The energy gap of Ti₄AlN₃ is 0 eV, as it is metallic. Consider aluminum arsenide, which has an energy gap of 2.16 eV.